- Zn (hcp): elastic constant C11 (lab-measured) 165 GPa
- SrO (298 K): elastic constant C11 (lab-measured) 170 GPa
- CsI (Pm-3m, CsCl structure, adiabatic, 4.2 K): elastic constant C11 (lab-measured) 27.37 GPa
- GaN (298 K): elastic constant C11 (lab-measured) 390 GPa